Measured properties

formula	Curie-Weiss temperature (measured) [K]
Ni0.95S (P63/mmc, powder, NiAs type, dilute Fe impurities (0.1-2%) substituted for Ni, excess susceptibility, fit 4.2-70 K, for Fe)	-6
Sr2MgReO6 (I4/m, double perovskite)	-426
Er (in the basal plane)	33
V3O5 (monoclinic, low-temperature, below the 430 K transition)	-338
RbNiCl3 (P63/mmc, hexagonal)	-101
NiSO4 (fit 91.7-250 K with temperature-independent term 425e-6 subtracted)	-44
CoS2 (fit above 155 K)	155
Mn0.01Ag0.99 (approximate, spin-glass alloy)	0
KMn0.66Ni0.34F3	-150
TmNiAl (Fe2P type)	-11
Ce0.4Pr0.6Al2	11
HoH3.06 (polycrystal)	-8
Ti(NH3)6Cl3	-48
PrAs (Fm-3m, NaCl type)	-8
Dy2Ti2O7 (Fd-3m, pyrochlore)	0.5
GdCo2Si2	-40